CdEr2S4
Band-gap energy: 1.8 eV

cadmium metatitanate
Band-gap energy: 2.8 eV

Cd0.9Zn0.1Te
Band-gap energy: 1.57 eV

SrCdGeSe4
Band-gap energy: 1.9 eV

Cd4P2Cl3
Band-gap energy: 2.21 eV

Li4CdGe2S7
Band-gap energy: 3.6 eV